Measured properties

formula	piezoelectric coefficient d33 (measured) [pC/N]
Bi4Ti3O12 (ceramic, undoped)	7